{"formula": "ZnSnSb2 (F-43m, sphalerite, 300 K)", "source": "experimental", "thermal conductivity [W/(m K)]": 7.6}
{"formula": "TiC (Fm-3m, ceramic, NaCl type, hot pressed, porosity below 2%, 296 K)", "source": "experimental", "thermal conductivity [W/(m K)]": 24}
{"formula": "C (graphite, pyrolytic, along c, 273 K)", "source": "experimental", "thermal conductivity [W/(m K)]": 11}
{"formula": "SiO2 (amorphous, fused silica, 373 K)", "source": "experimental", "thermal conductivity [W/(m K)]": 1.5}